Measured properties

LaVO3 (indirect absorption edge, approximate) by measurement -> optical gap 1.0 eV